Values from experiment

As measured, GaN (donor, irradiation-induced, tentative assignment to N vacancy, for N vacancy) is found to have a defect level below the conduction band of 0.06 eV.
Y3Al2Ga3O12 (electron trap depth, Cr3+, Ce3+ codoped, for Cr) was studied experimentally, and its defect level below the conduction band equals 0.81 eV.
Si (for Sc) was studied experimentally, and its defect level below the conduction band equals 0.27 eV.
C (film, diamond, donor, thermal activation energy in Schottky diode, possibly field-lowered, for P) was studied experimentally, and its defect level below the conduction band equals 0.54 eV.
GaAs (donor or acceptor character uncertain, for Cr, 300 K) was studied experimentally, and its defect level below the conduction band equals 0.67 eV.
As measured, SiC (P63mc, 4H, 0/- transition, tentative assignment, semi-insulating, for carbon antisite-carbon vacancy pair) is found to have a defect level below the conduction band of 1.1 eV.
Si (donor, for S) was studied experimentally, and its defect level below the conduction band equals 0.31 eV.
As measured, GaAs (acceptor, Cr2+/Cr3+ level, substitutional, optical threshold, for Cr, 80 K) is found to have a defect level below the conduction band of 0.74 eV.
GaAs (film, thermal activation energy, one of three states of the center, for N-related metastable center) was studied experimentally, and its defect level below the conduction band equals 0.33 eV.
As measured, Si (acceptor, approximate, for phosphorus-vacancy complex (E-centre)) is found to have a defect level below the conduction band of 0.4 eV.
SiC (P63mc, film, 4H, Ti on cubic site, n-type epilayer, for Ti) was studied experimentally, and its defect level below the conduction band equals 0.17 eV.
C (Fd-3m, diamond, donor, substitutional, activation energy, for P) was studied experimentally, and its defect level below the conduction band equals 0.59 eV.
As measured, KBr (2+ ground state, optical photoionization threshold, approximate, for Eu, 298 K) is found to have a defect level below the conduction band of 4.7 eV.
As measured, SiC (P63mc, 4H, donor, shallower of two levels, for Ti) is found to have a defect level below the conduction band of 0.13 eV.
Si (for Sb-vacancy pair) was studied experimentally, and its defect level below the conduction band equals 0.4 eV.
ZnO (acceptor, approximate, for Ag) was studied experimentally, and its defect level below the conduction band equals 0.23 eV.
Ge (donor, thermal ionisation energy, for Bi) was studied experimentally, and its defect level below the conduction band equals 0.012 eV.
As measured, Ge (donor, substitutional, ionisation energy, for P) is found to have a defect level below the conduction band of 0.0125 eV.
As measured, Ge (acceptor, second Au level, for Au) is found to have a defect level below the conduction band of 0.2 eV.
Ge (acceptor, level E3, for Au) was studied experimentally, and its defect level below the conduction band equals 0.19 eV.
As measured, Si (acceptor, interstitial, for Mn) is found to have a defect level below the conduction band of 0.12 eV.
Ge (deep level of multiply occupiable impurity, for Au) was studied experimentally, and its defect level below the conduction band equals 0.2 eV.
As measured, Ge (double donor, 0/+ level E(2,1), configuration A, for oxygen-related thermal donor TD-1) is found to have a defect level below the conduction band of 0.016 eV.
As measured, GaP (one-electron center, for O, 0 K) is found to have a defect level below the conduction band of 0.896 eV.
GaAs (acceptor, EL1, for Cr) was studied experimentally, and its defect level below the conduction band equals 0.61 eV.
GaSb (donor, for S, 100 to 500 K) was studied experimentally, and its defect level below the conduction band equals 0.075 eV.
As measured, GaN (carbon-related, for C) is found to have a defect level below the conduction band of 1.35 eV.
Ge (Fd-3m, diamond, donor, substitutional, approximate value, for As) was studied experimentally, and its defect level below the conduction band equals 0.01 eV.
As measured, Si (n-type, P-doped Czochralski, after rapid thermal processing, for Co-B complex) is found to have a defect level below the conduction band of 0.48 eV.
Si (deeper of two divacancy electron traps, for divacancy) was studied experimentally, and its defect level below the conduction band equals 0.42 eV.
Si (for Tm) was studied experimentally, and its defect level below the conduction band equals 0.29 eV.
As measured, GaAs (E4 trap, proposed assignment, electron-irradiated n-type, for As antisite-As vacancy complex) is found to have a defect level below the conduction band of 0.75 eV.